According to lab measurements, KCa2AlSi7O17(OH)2(H2O)6 (Pmn21, at 589 nm, hydrodelhayelite, least principal value) has a refractive index of 1.5. In the laboratory, NaAlSi2O6 (polycrystal, at 589 nm, jadeite, approximate mean, natural jade) shows a refractive index of 1.7. In the laboratory, BaB2O4 (at 1588 nm, along c) shows a refractive index of 1.5. In the laboratory, Mn2SiO4 (Pnma, at 589 nm, tephroite, greatest principal value) shows a refractive index of 1.8. According to lab measurements, BaAl2Si2O8 (at 589 nm, celsian, synthetic, greatest principal value) has a refractive index of 1.6. In the laboratory, LiBaF3 (at 632.8 nm) shows a refractive index of 1.5. According to lab measurements, NaMg2Al3Si2O10(OH)2 (at 589 nm, preiswerkite, greatest principal value) has a refractive index of 1.6. According to lab measurements, Ca5(PO4)3F (at 589 nm, apatite, mean of the principal indices) has a refractive index of 1.6. According to lab measurements, SiO2 (at 589 nm, stishovite, along c) has a refractive index of 1.8. According to lab measurements, Na6Mg(SO4)4 (least principal value) has a refractive index of 1.5. According to lab measurements, Na2Fe2Al(PO4)3 (at 589 nm, wyllieite, least principal value) has a refractive index of 1.7. According to lab measurements, GaAs (F-43m, zincblende, 298 K) has a refractive index of 3.6. According to lab measurements, Cu3(MoO4)2(OH)2 (P21/c, at 589 nm, lindgrenite, middle principal value) has a refractive index of 2. In the laboratory, Al0.7Ga0.3As (at 206.6 nm, pseudo-optical function, no surface overlayer correction) shows a refractive index of 1.4. In the laboratory, Na3Mn5Si8O24 (C2/m, at 589 nm, ungarettiite, middle principal value) shows a refractive index of 1.8. In the laboratory, ZnS (at 589.3 nm, cubic, 298 K) shows a refractive index of 2.4. According to lab measurements, Fe3(PO4)2(OH)2(H2O)4 (P21/c, at 589 nm, whitmoreite, middle principal value) has a refractive index of 1.7. In the laboratory, SrVSi2O7 (Cmcm, at 589 nm, haradaite, middle principal value) shows a refractive index of 1.7. In the laboratory, Na4P2O6(H2O)10 (at 589 nm, greatest principal value) shows a refractive index of 1.5. In the laboratory, Ni6Fe2(CO3)(OH)16(H2O)4 (at 589 nm, reevesite, Wolf Creek sample, in the basal plane) shows a refractive index of 1.7. In the laboratory, BaF2 (average index) shows a refractive index of 1.5. In the laboratory, NH4Pt(NH3)Cl3 (greatest principal value) shows a refractive index of 1.7. In the laboratory, LiTaO3 (at 633 nm, trigonal) shows a refractive index of 2.2. According to lab measurements, CaFeSi2O6 (at 589 nm, hedenbergite, middle principal value) has a refractive index of 1.7. In the laboratory, Si3N4 (amorphous, at 60 nm) shows a refractive index of 0.62. In the laboratory, ZnO (P63mc, wurtzite, one of two principal indices, 300 K) shows a refractive index of 2. According to lab measurements, Mg(UO2)2(AsO4)2(H2O)10 (P42/n, at 589 nm, novacekite II, natural, anomalously biaxial, middle principal value) has a refractive index of 1.6. In the laboratory, SiO2 (amorphous, at 1060 nm, fused quartz) shows a refractive index of 1.4. According to lab measurements, ZnS (at 589 nm, mean index, pigment) has a refractive index of 2.4. In the laboratory, ZnSe (at 2000 nm, cubic) shows a refractive index of 2.4. In the laboratory, MgSiO3 (at 589 nm, enstatite, natural gem, Kenya, may contain minor Fe, least principal value) shows a refractive index of 1.7. In the laboratory, Fe2(MoO4)3(H2O)8 (at 589 nm, ferrimolybdite, middle principal value) shows a refractive index of 1.8.